Measured properties

| compound | unit cell, lab-measured |
|---|---|
| Ce5B2C6 (P4, tetragonal) | a = 8.418 Å, c = 12.077 Å |
| Tm3Ni13B2 (P6/mmm, 298 K) | a = 4.92 Å |
| CdTl2GeTe4 (tetragonal) | a = 8.383 Å, c = 7.077 Å |
| ThB6 (Pm-3m, CaB6 type, 298 K) | a = 4.104 Å |
| RhBi2 (arsenopyrite, 298 K) | a = 6.96 Å |
| Na4(UO2)(CO3)3 (trigonal P-3c) | a = 9.342 Å, c = 12.824 Å |
| Co(NH3)5(H2O)(SO4)(ClO4) (Fm-3m, K2PtCl6 type) | a = 10.89 Å |
| Na4ClSi9Al3O24 (I4/m, marialite) | a = 12.11 Å, c = 7.56 Å |